Values from experiment

Cd2GeS4 (hexagonal-rhombohedral) | measured | unit cell c = 35.1 Å